Measured properties

formula	band gap (measured) [eV]
SnS2 (P-3m1, trigonal, indirect)	2.07
Ne (solid, between occupied and unoccupied single-particle bands)	21.4
AgGaS2 (approximate)	2.7
ZnSe (direct, 300 K)	2.71
InSb (direct, Γ15v-Γ1c transition)	0.2
Al0.0909Ga0.9091N (P63mc, film, wurtzite, from near-band-edge emission peak, n-type unintentionally doped, on sapphire, micro-photoluminescence, 298 K)	3.65
InSb (direct, 0 K)	0.23
C (Fd-3m, diamond, indirect, approximate value, 300 K)	5.5
Si (minimum gap)	1.17
CdSe (approximate)	1.73
SrSe (Fm-3m, NaCl type, indirect, X conduction band to Gamma valence band, 2 K)	3.81
CoPS (pyrite-type derivative, tetragonal, 298 K)	0.4
Zn0.5Mg0.5Ga2O4 (spinel)	4.75
Mg2Si (Fm-3m, fluorite, value for 0 K, 0 K)	0.77
C (Fd-3m, diamond)	5.45
Ag2SnSe3 (thermal gap, transport)	0.7
Al0.47In0.53As (300 K)	1.46
GaP (0 K value from Varshni fit, 0 K)	2.32
GaN (film, hexagonal, direct, unintentionally n-type, on sapphire, photoreflectance, 298 K)	3.4
GaAs0.35P0.65 (indirect, 300 K)	2.06
RuSb2	0.3
NaCl (84 K)	9.0
SiO2 (approximate value)	9.0
Mo6S3Br6	1.65